CuLa3GeS7 is a semiconductor whose bandgap is 2.57 eV.

Cu5Zn8 has no bandgap: it is a metal.